Laboratory data

When Sc (298 K) is measured, the thermal conductivity is 15.9 W/(m K).
Researchers measured Al (99.99% pure, 298 K) and found that its thermal conductivity is 235 W/(m K).
Researchers measured ZnS (polycrystal, CVD from elemental sulfur, preliminary data) and found that its thermal conductivity is 19 W/(m K).
Researchers measured Sr0.9La0.1(Zr0.25Sn0.25Ti0.25Hf0.25)O3 (perovskite, 873 K) and found that its thermal conductivity is 1.89 W/(m K).
When Fe2SiO4 (473 K) is measured, the thermal conductivity is 3 W/(m K).
When Pu0.973Ga0.027 (δ, 298 K) is measured, the thermal conductivity is 8.53 W/(m K).
When Fe (400 K) is measured, the thermal conductivity is 69.4 W/(m K).
When MgAl2O4 (Fd-3m, ceramic, spinel, 298 K) is measured, the thermal conductivity is 24.7 W/(m K).
When P (P4, 300 K) is measured, the thermal conductivity is 0.235 W/(m K).
Researchers measured Cu (pure, 973 K) and found that its thermal conductivity is 356 W/(m K).
Researchers measured LiSrGaF6 (colquiriite, Cr3+ doped laser material, along a, 298 K) and found that its thermal conductivity is 3.4 W/(m K).
When Tl (superconducting state, typical, depends on purity, 1 K) is measured, the thermal conductivity is 1200 W/(m K).
When NdTa3O9 (1073 K) is measured, the thermal conductivity is 2.7 W/(m K).
When C (graphite, pyrolytic graphite, in the basal plane, 573.2 K) is measured, the thermal conductivity is 936 W/(m K).
When BeO (1173 K) is measured, the thermal conductivity is 25 W/(m K).
When BaTiO3 (perovskite, bulk) is measured, the thermal conductivity is 2.65 W/(m K).
Researchers measured Si3N4 (ceramic, typical structural ceramic, 298 K) and found that its thermal conductivity is 10 W/(m K).
When Ta (approximate, at unspecified elevated temperature) is measured, the thermal conductivity is 55.4 W/(m K).
When Se (amorphous, 300 K) is measured, the thermal conductivity is 0.528 W/(m K).
Researchers measured BeO (298 K) and found that its thermal conductivity is 280 W/(m K).
When AgSbTe2 (lattice part, 298 K) is measured, the thermal conductivity is 0.68 W/(m K).
When MgO (1273 K) is measured, the thermal conductivity is 6.69 W/(m K).
When SiO1.38C0.32 (amorphous, polymer-derived, pyrolysed at 1100 C, 0.3% open porosity, 0.27% free carbon, 1573 K) is measured, the thermal conductivity is 1.6 W/(m K).
When Ag (873 K) is measured, the thermal conductivity is 383 W/(m K).
Researchers measured MoS2 (film, 5 layers, exfoliated, in the basal plane, 300 K) and found that its thermal conductivity is 30 W/(m K).
When TiN (fcc, 293 K) is measured, the thermal conductivity is 19.3 W/(m K).
Researchers measured Si0.8Ge0.2P0.02 (polycrystal, 2.2e+20 carriers per cm³, lattice part, n-type, nanostructured, hot pressed, 10-20 nm grains, 300 K) and found that its thermal conductivity is 1.8 W/(m K).
Researchers measured SnSe (lattice part, undoped, along a, 300 K) and found that its thermal conductivity is 1.2 W/(m K).
Researchers measured KAlSi3O8 (microcline, 295 K) and found that its thermal conductivity is 2.42 W/(m K).
Researchers measured MgAl2O4 (spinel, 128.8 K) and found that its thermal conductivity is 67.8 W/(m K).
When LiCoO2 (film, battery cathode, in situ, fully lithiated) is measured, the thermal conductivity is 5.4 W/(m K).
Researchers measured MgO (100 K) and found that its thermal conductivity is 294 W/(m K).